Experiments find that CuInSe2 (chalcopyrite, acceptor, for In vacancy) has a defect level above the valence band of 80 meV.
Experiments find that GaAs (shallow acceptor ground state, low temperature, for Si) has a defect level above the valence band of 34.8 meV.
Experiment gives ZnSe (acceptor, Se site, approximate, for As) a defect level above the valence band of 105 meV.
Experiments find that SiC (P63mc, 6H, acceptor, for B) has a defect level above the valence band of 700 meV.
Experiments find that Ga0.47In0.53As (film, acceptor, for Zn, 2 K) has a defect level above the valence band of 22 meV.
Experiments find that Ge (second of two levels, for Cr) has a defect level above the valence band of 120 meV.
Experiment gives GaAs (acceptor, for Cu) a defect level above the valence band of 150 meV.
Experiment gives CdS (acceptor, shallower of two levels, for P) a defect level above the valence band of 120 meV.
Experiments find that InSb (acceptor activation energy, for Fe) has a defect level above the valence band of 13 meV.
Experiment gives GaN (acceptor, for Be) a defect level above the valence band of 250 meV.
Experiments find that Ge (double acceptor, P or As doped, 1 MeV irradiation, for divacancy-donor complex) has a defect level above the valence band of 100 meV.
Experiments find that GaP (for Cu) has a defect level above the valence band of 700 meV.
Experiments find that Ge (acceptor, optical ionisation energy, for Cu) has a defect level above the valence band of 43.21 meV.
Experiment gives FeSi2 (Cmce, film, β, acceptor, for Si vacancy, 77 K) a defect level above the valence band of 23 meV.
Experiments find that ZnO (acceptor, for P) has a defect level above the valence band of 127 meV.
Experiments find that GaAs (acceptor on Ga site, ground state, for Zn) has a defect level above the valence band of 31.4 meV.